Measured properties

Sb (295 K) was studied experimentally, and its elastic constant C14 equals 20.9 GPa.
As measured, Te (P3121, trigonal, adiabatic) is found to have an elastic constant C14 of 12.3 GPa.
As measured, LiNbO3 is found to have an elastic constant C14 of 8.5 GPa.
As measured, Sb (trigonal, 295 K) is found to have an elastic constant C14 of 20.9 GPa.
LiTaO3 was studied experimentally, and its elastic constant C14 equals -10.5 GPa.
As measured, GaPO4 (alpha-quartz type, IEEE 176-1987 sign convention, 298 K) is found to have an elastic constant C14 of 3.91 GPa.
SiO2 (quartz, 293 K) was studied experimentally, and its elastic constant C14 equals 16.8 GPa.
As measured, As (trigonal, 298 K) is found to have an elastic constant C14 of -3.7 GPa.